Band gap
- tin(II) sulfide: 1.08 eV
- InTlSnS4: 1.8 eV